Reported measurements

composition & method & cohesive energy [kJ/mol] \\
\hline
Th (enthalpy of formation of monatomic gas) & experiment & 575 \\
Pd (atomisation enthalpy at 298.15 K, 298.15 K) & experiment & 378 \\